Measured properties

compound	activation energy of diffusion (lab-measured) [eV]
Co (for Ni)	3.1
W (for Th, 2273 K)	5.2